Laboratory data

formula & method & static permittivity \\
\hline
Pb0.85Sr0.15Zr0.53Ti0.47O3 (ceramic, poled, constant stress (eps33T), along poling axis) & experiment & 1260 \\
Ba2NdTaO6 (ceramic, microwave frequency) & experiment & 39 \\
ZnO (hexagonal) & experiment & 8.5 \\
((Na0.5K0.5)(Nb0.93Sb0.07)O3)0.96(BaZrO3)0.02((Bi0.5Ag0.5)ZrO3)0.02 (ceramic, 001-textured, F001 98%, approximate) & experiment & 3300 \\